- LiNbO3 (R3c, at 1060 nm, d31): second-harmonic coefficient (experimental) -5 pm/V
- PbNb4O11 (at 1064.2 nm, d24): second-harmonic coefficient (experimental) 6.17 pm/V
- Ba2NaNb5O15 (d32): second-harmonic coefficient (experimental) 13.1 pm/V
- LiGaO2 (at 1064 nm, d32, relative to quartz d11): second-harmonic coefficient (experimental) 0.15 pm/V